Reported measurements

In the laboratory, C (Fd-3m, diamond, optical dielectric constant, empirical) shows an electronic permittivity of 5.7.
In the laboratory, GaSb shows an electronic permittivity of 14.4.
According to lab measurements, Si (optical frequency) has an electronic permittivity of 11.9.
In the laboratory, EuO (Fm-3m) shows an electronic permittivity of 5.
In the laboratory, LaCl3 (hexagonal, along c) shows an electronic permittivity of 3.71.
In the laboratory, CsI (mid-infrared, as embedding medium) shows an electronic permittivity of 3.
In the laboratory, GaAs (square of high-frequency refractive index) shows an electronic permittivity of 11.1.
In the laboratory, GaN (P63mc, wurtzite, along c) shows an electronic permittivity of 5.33.
In the laboratory, PbSe (low temperature) shows an electronic permittivity of 22.9.
According to lab measurements, KCl (square of refractive index) has an electronic permittivity of 2.175.
In the laboratory, CdS (P63mc, wurtzite) shows an electronic permittivity of 5.26.
According to lab measurements, InP (F-43m, zincblende, 77 K) has an electronic permittivity of 9.3.
In the laboratory, Cd3As2 shows an electronic permittivity of 20.
In the laboratory, LiF (at 589 nm, at sodium D line, not extrapolated to infinite wavelength) shows an electronic permittivity of 1.936.
In the laboratory, H2O (ice, optical value) shows an electronic permittivity of 1.72.
In the laboratory, SrTiO3 (square of refractive index) shows an electronic permittivity of 6.2.